Measured properties

composition & method & elastic constant C11 [GPa] \\
\hline
ZnS (300 K) & experiment & 98.1 \\